Reported measurements

By experiment, one obtains for Al2O3 (R-3c, ceramic, corundum, high alumina, >99.7% pure, 3.6 um grains) a Vickers hardness of 24 GPa.